{"formula": "PuO2 (Fm-3m, fluorite)", "source": "experimental", "density [g/cm³]": 11.45}
{"formula": "Be3Al2Si6O18 (P6/mcc, beryl, natural blue-green, up to 1.2% Fe, 0.08% Cr, 0.06% V)", "source": "experimental", "density [g/cm³]": 2.67}
{"formula": "Hf (293 K)", "source": "experimental", "density [g/cm³]": 13.1}
{"formula": "Pb6Cr(CrO4)2(SO4)(OH)7FCl (evanichite, trigonal, calculated from X-ray cell)", "source": "experimental", "density [g/cm³]": 5.878}
{"formula": "Zn (hcp, 293 K)", "source": "experimental", "density [g/cm³]": 7.12}
{"formula": "Ti0.47V0.53 (Im-3m, β (bcc))", "source": "experimental", "density [g/cm³]": 5.328}
{"formula": "Al5(SO4)(PO4)(OH)10(H2O)8 (hotsonite, measured specific gravity)", "source": "experimental", "density [g/cm³]": 2.06}
{"formula": "LiFePO4 (triphylite)", "source": "experimental", "density [g/cm³]": 3.58}